As measured, CaCO3 (powder, chalk, average index) is found to have a refractive index of 1.6.
As measured, CaMnMg2Al2(PO4)4(OH)2(H2O)8 (P2/c, at 589 nm, whiteite-(CaMnMg), middle principal value) is found to have a refractive index of 1.6.
Ca2Mn2B4O7(OH)6 (Pbam, at 589 nm, roweite, least principal value) was studied experimentally, and its refractive index equals 1.6.
As measured, Ca5H2(AsO4)4(H2O)9 (at 589 nm, guerinite, least principal value) is found to have a refractive index of 1.6.
As measured, FeSiO3 (at 589 nm, orthoferrosilite, single listed value) is found to have a refractive index of 1.8.
SiO (at 10000 nm) was studied experimentally, and its refractive index equals 1.9.
NaClO4 (at 589 nm) was studied experimentally, and its refractive index equals 1.5.
GaAs (amorphous, film, at 1800 nm, unhydrogenated, 298 K) was studied experimentally, and its refractive index equals 4.2.
As measured, KAl2(PO4)2OH(H2O)2 (at 589 nm, orthorhombic, middle principal value) is found to have a refractive index of 1.5.
As measured, Li2SiF6(H2O)2 (at 589 nm, middle principal value) is found to have a refractive index of 1.3.
Li2Si2O5 (at 589 nm, least principal value) was studied experimentally, and its refractive index equals 1.5.
BaB2O4 (R3c, at 1064 nm, β, along c, 298 K) was studied experimentally, and its refractive index equals 1.5.